Measurements on CdS (hexagonal, class 6mm) yield an elastic constant C12 of 58 GPa.
Measurements on SrF2 (cubic, 298 K) yield an elastic constant C12 of 45 GPa.
By experiment, one obtains for ZrSiO4 (I41/amd, zircon, nonmetamict, 298 K) an elastic constant C12 of 70 GPa.
Measurements on NaCl (298 K) yield an elastic constant C12 of 14 GPa.
Measurements on Ag (Fm-3m, fcc) yield an elastic constant C12 of 92 GPa.
Measurements on Au0.5758Ni0.4242 (Fm-3m, A1, adiabatic, 298 K) yield an elastic constant C12 of 156 GPa.
By experiment, one obtains for Ge (cubic) an elastic constant C12 of 44 GPa.
By experiment, one obtains for NiZr2 (I4/mcm, CuAl2 (C16) type) an elastic constant C12 of 134 GPa.
By experiment, one obtains for Y3Fe2.66Ga2.34O12 (garnet, 300 K) an elastic constant C12 of 118 GPa.
By experiment, one obtains for Cd (P63/mmc, hcp, 298 K) an elastic constant C12 of 40 GPa.
Measurements on Cu0.9Al0.1 yield an elastic constant C12 of 118 GPa.
Measurements on Cu3Au (fcc, ordered) yield an elastic constant C12 of 138 GPa.
Measurements on Ge (Fd-3m, diamond) yield an elastic constant C12 of 48 GPa.
Measurements on TlBr (240 K) yield an elastic constant C12 of 16 GPa.
By experiment, one obtains for Al2O3 (corundum) an elastic constant C12 of 163 GPa.
By experiment, one obtains for KCl (Fm-3m, NaCl structure, adiabatic, 298 K) an elastic constant C12 of 6.9 GPa.
By experiment, one obtains for Li (adiabatic, 298 K) an elastic constant C12 of 11 GPa.
By experiment, one obtains for LiCl an elastic constant C12 of 23 GPa.
Measurements on AlSb (300 K) yield an elastic constant C12 of 43 GPa.
By experiment, one obtains for LiGaO2 an elastic constant C12 of 14 GPa.
Measurements on PbTe (altaite, 298 K) yield an elastic constant C12 of 7 GPa.
By experiment, one obtains for MgAl2O4 an elastic constant C12 of 155 GPa.
Measurements on Au (fcc) yield an elastic constant C12 of 158 GPa.
By experiment, one obtains for Pb0.05Sn0.95Te (Fm-3m, NaCl structure, 298 K) an elastic constant C12 of 6.9 GPa.